{"formula": "Ni0.94Al0.06 (disordered Ni-rich solid solution, interdiffusion, Boltzmann-Matano, for Al)", "source": "measured", "diffusion prefactor D0 [cm²/s]": 0.411}
{"formula": "CaWO4 (for Ca, 983 to 1393 K)", "source": "measured", "diffusion prefactor D0 [cm²/s]": 1.9e-08}
{"formula": "CdS (for P, 1073 to 1373 K)", "source": "measured", "diffusion prefactor D0 [cm²/s]": 0.00065}
{"formula": "Mn0.35Pt0.65 (Pm-3m, L1_2 (Cu3Au type), Mn-rich, structural vacancies, for Mn, 1023 to 1283 K)", "source": "measured", "diffusion prefactor D0 [cm²/s]": 2.3e-10}
{"formula": "Hf (P63/mmc, α, hcp, self-diffusion, for Hf, along c)", "source": "measured", "diffusion prefactor D0 [cm²/s]": 0.86}
{"formula": "Ir0.24W0.76 (σ, interdiffusion; nonlinear Arrhenius plot, highest temperatures only, for Ir)", "source": "measured", "diffusion prefactor D0 [cm²/s]": 2.4e-06}
{"formula": "Ni (for H, 373 to 623 K)", "source": "measured", "diffusion prefactor D0 [cm²/s]": 0.00712}
{"formula": "V (below 600 K, for H)", "source": "measured", "diffusion prefactor D0 [cm²/s]": 0.00031}
{"formula": "Ni (for Cu, 1327 to 1632 K)", "source": "measured", "diffusion prefactor D0 [cm²/s]": 0.57}
{"formula": "Fe0.989Mn0.011 (for Fe, 1263 to 1513 K)", "source": "measured", "diffusion prefactor D0 [cm²/s]": 0.09}
{"formula": "Ag (polycrystal, above 973 K, volume diffusion dominant, for Ag)", "source": "measured", "diffusion prefactor D0 [cm²/s]": 0.895}
{"formula": "GaP (for Mn, 1223 to 1403 K)", "source": "measured", "diffusion prefactor D0 [cm²/s]": 1.1e-06}
{"formula": "Cd (P63/mmc, hcp, for Cd, in the basal plane, 383 to 588 K)", "source": "measured", "diffusion prefactor D0 [cm²/s]": 0.1}
{"formula": "Cu (tracer, for Au, 1023 to 1273 K)", "source": "measured", "diffusion prefactor D0 [cm²/s]": 0.1}
{"formula": "NaCl (intrinsic region, for Cl)", "source": "measured", "diffusion prefactor D0 [cm²/s]": 60.7}
{"formula": "Sb (trigonal, for Sb, in the basal plane, 773 to 903 K)", "source": "measured", "diffusion prefactor D0 [cm²/s]": 0.1}
{"formula": "Sn (for Zn, along c, 408 to 496 K)", "source": "measured", "diffusion prefactor D0 [cm²/s]": 0.011}
{"formula": "Co (polycrystal, for Co, 1393 to 1643 K)", "source": "measured", "diffusion prefactor D0 [cm²/s]": 0.23}
{"formula": "Li2Si2O5 (amorphous, glass, 18O tracer, for O, 623 to 723 K)", "source": "measured", "diffusion prefactor D0 [cm²/s]": 1.33e-10}
{"formula": "Fe (polycrystal, γ, for Co, 1413 to 1633 K)", "source": "measured", "diffusion prefactor D0 [cm²/s]": 1}
{"formula": "Fe (Fm-3m, γ, for H, 1188 to 1478 K)", "source": "measured", "diffusion prefactor D0 [cm²/s]": 0.0082}
{"formula": "CdSe (for Ag, 295 to 673 K)", "source": "measured", "diffusion prefactor D0 [cm²/s]": 0.0002}
{"formula": "TiO2 (for O, 983 to 1573 K)", "source": "measured", "diffusion prefactor D0 [cm²/s]": 0.002}
{"formula": "Cu (Fm-3m, fcc, self-diffusion, for Cu)", "source": "measured", "diffusion prefactor D0 [cm²/s]": 0.2}